Reported measurements

- NaCaAlF6(H2O) (pachnolite): density (measured) 3 g/cm³
- Mo (polycrystal, stress relieved): density (measured) 10 g/cm³
- Ag3SbS3 (P21/c, pyrostilpnite): density (measured) 5.9 g/cm³
- CaGe2O5: density (measured) 4.9 g/cm³
- GeS (amorphous, freshly precipitated powder): density (measured) 3.3 g/cm³
- (NH4)3GaF6 (cubic, 298 K): density (measured) 2.1 g/cm³
- K2Hg3Sn2S8 (α, orthorhombic): density (measured) 4.8 g/cm³
- CaCu(AsO4)(OH) (conichalcite, calculated from measured cell): density (measured) 4.3 g/cm³